Measurements on VC yield a density of 5.71 g/cm³.
By experiment, one obtains for Mg3P2 (Mn2O3 type) a density of 2.055 g/cm³.
Measurements on Ga (rounded value, 298 K) yield a density of 5.9 g/cm³.
By experiment, one obtains for U4O9 a density of 11.21 g/cm³.
Measurements on Mg5(CO3)4(OH)2(H2O)4 (P21/c, hydromagnesite, measured specific gravity) yield a density of 2.24 g/cm³.
By experiment, one obtains for CaAl2Si6O16(H2O)5 (C2/m, epistilbite) a density of 2.2 g/cm³.
By experiment, one obtains for PaO (face-centred cubic) a density of 13.439 g/cm³.
Measurements on TlCl yield a density of 7.02 g/cm³.